Experimental results

| formula | density [g/cm³], measured |
|---|---|
| MnCO3 (R-3c, rhodochrosite, specific gravity, calculated from cell) | 3.69 |